NiO (film, sputtered at 10.7% O2, annealed in oxygen at 600 C, optical transmission) was studied experimentally, and its optical gap equals 3.9 eV.

As measured, Nb2O5 (amorphous, film, mobility gap, indirect-type extrapolation, anodic film heat-treated under vacuum, photocurrent spectroscopy) is found to have an optical gap of 3.5 eV.